Task: give the experimental result for MgO (for O).
Answer: activation energy of diffusion 3.2 eV

Q: What activation energy of diffusion has been measured for Fe (α, for N)?
A: 0.75 eV.